AuSn (298 K) | experimental | heat capacity 12 cal/(mol K)
USi3 (298 K) | experimental | heat capacity 24 cal/(mol K)
NH4HF2 (solid, 298 K) | experimental | heat capacity 26 cal/(mol K)
ZrSiO4 (297 to 372 K) | experimental | heat capacity 27 cal/(mol K)
Al2O3 (298 K) | experimental | heat capacity 19 cal/(mol K)
Al2SiO5 (298 K) | experimental | heat capacity 29 cal/(mol K)
NbCl4 (298 K) | experimental | heat capacity 29 cal/(mol K)
Fe2O3 (298 K) | experimental | heat capacity 25 cal/(mol K)
CaAl2Si2O8 (anorthite, triclinic, 298 K) | experimental | heat capacity 50 cal/(mol K)
Sn (I41/amd, white tin, 286.3 K) | experimental | heat capacity 6.3 cal/(mol K)
CuSO4(H2O) (mean over range, 275 to 373 K) | experimental | heat capacity 33 cal/(mol K)
CaBr2 (298.15 K) | experimental | heat capacity 18 cal/(mol K)
MgCl2(H2O)6 (317 K) | experimental | heat capacity 77 cal/(mol K)
FeCl3 (298 K) | experimental | heat capacity 23 cal/(mol K)
Cr2(SO4)3 (273 to 373 K) | experimental | heat capacity 67 cal/(mol K)
BeSO4(H2O)4 (tetragonal, 298 K) | experimental | heat capacity 52 cal/(mol K)